Values from experiment

Experiment gives LiBaF3 (perovskite-type) a unit cell of a = 3.996 Å.

Experiment gives Eu3S4 (I-43d, Th3P4 type) a unit cell of a = 8.532 Å.

Experiments find that UBr3(H2O)6 (monoclinic) has a unit cell of a = 10.061 Å, b = 6.833 Å, c = 8.288 Å.

Experiment gives AgDyTe2 (trigonal, CuScS2 type) a unit cell of a = 4.319 Å, c = 7.01 Å.

Experiments find that NaMnF3 (powder, distorted perovskite) has a unit cell of b = 8.004 Å.

Experiment gives Be0.07Mg0.21Zn0.72O (P63mc, film, wurtzite) a unit cell of c = 5.08 Å.

Experiments find that Y2(SO4)3(H2O)8 (monoclinic) has a unit cell of a = 18.2 Å, b = 6.7 Å, c = 13.471 Å.

Experiment gives TaB2 (hexagonal) a unit cell of a = 3.098 Å.

Experiment gives NpNi2Si2 (I4/mmm, ThCr2Si2 type) a unit cell of a = 3.935 Å, c = 9.466 Å.

Experiment gives Mg(OH)1.5Cl0.5 (α, CdI2 type) a unit cell of a = 3.247 Å, c = 5.733 Å.

Experiments find that UNi2 (P63/mmc, MgZn2 type) has a unit cell of a = 4.949 Å, c = 8.228 Å.

Experiment gives BaAl3(PO4)(PO3OH)(OH)6 (gorceixite) a unit cell of a = 7.054 Å, c = 17.275 Å.

Experiments find that KAlSiO4 (kaliophilite) has a unit cell of a = 27 Å, c = 8.51 Å.

Experiments find that Ti2Rb(PO4)3 (R-3c, rhombohedral) has a unit cell of a = 8.35 Å, c = 23.43 Å.

Experiment gives Ni(NH3)6Cl2 (Fm-3m, K2PtCl6 type (J11)) a unit cell of a = 10.1 Å.

Experiment gives Cd43Sb57 (γ, simple hexagonal, quenched high-pressure phase, at 1 atm) a unit cell of a = 3.182 Å, c = 2.939 Å.

Experiment gives ZnO (film, Ag-implanted 1e17 ion/cm2, recovered unstrained crystallites, along c) a unit cell of c = 5.211 Å.

Experiments find that Mn2Gd (Fd-3m, Cu2Mg type (C15)) has a unit cell of a = 7.73 Å.

Experiment gives MgTe2 a unit cell of a = 7.025 Å.

Experiment gives CdSe (β, cubic) a unit cell of a = 6.05 Å.

Experiments find that Au3Cu2PbTe2 (bilibinskite, cubic) has a unit cell of a = 4.1 Å.

Experiments find that Ce0.95Sr0.05O1.95 (Fm-3m, fluorite) has a unit cell of a = 5.416 Å.

Experiments find that Na0.65WO3 (cubic) has a unit cell of a = 3.838 Å.

Experiment gives La (Im-3m, γ, bcc, phase stable above 865 C) a unit cell of a = 4.26 Å.

Experiments find that Al(NO3)3(H2O)9 (monoclinic) has a unit cell of a = 13.901 Å.

Experiment gives (H3O)(UO2)(SeO4)(HSeO3) (P21/n setting) a unit cell of a = 8.668 Å, b = 10.655 Å, c = 9.846 Å.

Experiment gives AgI (P63mc, β, wurtzite, 300 K) a unit cell of a = 4.592 Å, c = 7.512 Å.

Experiments find that K0.25VO0.75F2.25 (hexagonal bronze, approximate composition) has a unit cell of a = 7.347 Å, c = 7.481 Å.

Experiment gives Cr2GaN (hexagonal) a unit cell of a = 2.881 Å.

Experiment gives Th(MoO4)2 (β (orthorhombic, low-temperature)) a unit cell of a = 9.74 Å.

Experiment gives Fe0.5Pt0.5Sb3 (Im-3, skutterudite) a unit cell of a = 9.195 Å.

Experiments find that BaCu3O4 (orthorhombic, oriented secondary phase in epitaxial RBa2Cu3O7 film) has a unit cell of a = 11.01 Å, b = 5.5 Å, c = 3.923 Å.